{"formula": "Mg1.75Al0.25Ni (powder, hexagonal Mg2Ni type, nanocrystalline, mechanically alloyed and annealed)", "source": "measured", "unit cell": "a = 5.193 Å, c = 13.173 Å"}
{"formula": "NaPd3Sn2 (P6/mmm, CeCo3B2 type)", "source": "measured", "unit cell": "a = 5.772 Å, c = 4.229 Å"}
{"formula": "Nd2S3 (α)", "source": "measured", "unit cell": "a = 7.42 Å"}
{"formula": "Os (P63/mmc, hcp, 298 K)", "source": "measured", "unit cell": "a = 2.74 Å, c = 4.32 Å"}